ZnS0.816Se0.184 (higher-frequency of two LO modes) was studied experimentally, and its zone-centre LO phonon equals 346 cm⁻¹.
InAs (F-43m, zincblende, 4 K) was studied experimentally, and its zone-centre LO phonon equals 243 cm⁻¹.
As measured, CdTe0.94Se0.06 (local mode of Se, not main mode, 80 K) is found to have a zone-centre LO phonon of 177 cm⁻¹.
InSb (F-43m, zincblende, 300 K) was studied experimentally, and its zone-centre LO phonon equals 191 cm⁻¹.
BaF2 was studied experimentally, and its zone-centre LO phonon equals 344 cm⁻¹.
As measured, AgBr (Fm-3m, NaCl type) is found to have a zone-centre LO phonon of 128 cm⁻¹.
ZnS (P63mc, wurtzite) was studied experimentally, and its zone-centre LO phonon equals 348 cm⁻¹.
As measured, GaAs is found to have a zone-centre LO phonon of 292 cm⁻¹.
PbF2 (Fm-3m, fluorite) was studied experimentally, and its zone-centre LO phonon equals 338 cm⁻¹.
LiH was studied experimentally, and its zone-centre LO phonon equals 1120 cm⁻¹.
GaN (P63mc, wurtzite, E1, 298 K) was studied experimentally, and its zone-centre LO phonon equals 742 cm⁻¹.
Ga0.47In0.53As (GaAs-like mode) was studied experimentally, and its zone-centre LO phonon equals 271 cm⁻¹.
HgTe (298 K) was studied experimentally, and its zone-centre LO phonon equals 147 cm⁻¹.
As measured, NaBr is found to have a zone-centre LO phonon of 207 cm⁻¹.
As measured, SrO (approximate, from high-frequency cut-off) is found to have a zone-centre LO phonon of 487 cm⁻¹.
GaP (cubic) was studied experimentally, and its zone-centre LO phonon equals 403 cm⁻¹.